Ag0.9866Cd0.0134 | measured | elastic constant C44 46 GPa
Ge (Fd-3m, diamond) | measured | elastic constant C44 67 GPa
Ti0.615V0.385 (Im-3m, β (bcc)) | measured | elastic constant C44 41 GPa
Ge | measured | elastic constant C44 68 GPa
KCl0.39Br0.61 (303 K) | measured | elastic constant C44 5.1 GPa
BaSO4 (barite, 458 K) | measured | elastic constant C44 12 GPa
NaI (Fm-3m, NaCl type, 298 K) | measured | elastic constant C44 7.4 GPa
CsC8 (stage 1) | measured | elastic constant C44 3.1 GPa
MgO (Fm-3m, periclase, 973 K) | measured | elastic constant C44 147 GPa
Zr (hexagonal, adiabatic, 298 K) | measured | elastic constant C44 32 GPa
CdGeAs2 | measured | elastic constant C44 43 GPa
CdTe (300 K) | measured | elastic constant C44 20 GPa
MgO(Al2O3)2.6 (spinel, 298 K) | measured | elastic constant C44 158 GPa
CdS (P63mc, wurtzite) | measured | elastic constant C44 15 GPa
ZnS (zincblende) | measured | elastic constant C44 46 GPa
Fe0.685Ni0.315 (austenite (fcc), Ni percent taken as atomic) | measured | elastic constant C44 112 GPa
Ge (cubic, 298 K) | measured | elastic constant C44 67 GPa
Ca(OH)2 (P-3m1, portlandite) | measured | elastic constant C44 12 GPa
KCl (300 K) | measured | elastic constant C44 6.3 GPa
MgF2 (tetragonal, 298 K) | measured | elastic constant C44 56 GPa
Ca3Rh4Sn13 (ternary stannide, 200 K) | measured | elastic constant C44 19 GPa
NaCl | measured | elastic constant C44 13 GPa
(NH4)2SO4 (orthorhombic, 293 K) | measured | elastic constant C44 10 GPa
CaF2 (Fm-3m, fluorite, 77 K) | measured | elastic constant C44 36 GPa
KCl (Fm-3m, NaCl structure, adiabatic, 298 K) | measured | elastic constant C44 6.3 GPa
MgAl2O4 (spinel) | measured | elastic constant C44 159 GPa
Al (298 K) | measured | elastic constant C44 28 GPa
Hg3In2Te6 (P-43m, 77 K) | measured | elastic constant C44 20 GPa
MgO (Fm-3m, rocksalt) | measured | elastic constant C44 155 GPa
Gd3Sc2Ga3O12 | measured | elastic constant C44 77 GPa
Zn (hexagonal, 298 K) | measured | elastic constant C44 40 GPa
Al2O3 (R-3c, corundum, 900 K) | measured | elastic constant C44 131 GPa